KI (Fm-3m, rocksalt) | experimental | elastic constant C44 3.7 GPa
Cu0.72Zn0.28 (α) | experimental | elastic constant C44 72 GPa
Pr (P63/mmc, α, double close-packed hexagonal, 300 K) | experimental | elastic constant C44 13.59 GPa
Li2SO4(H2O) (monoclinic, 298 K) | experimental | elastic constant C44 14 GPa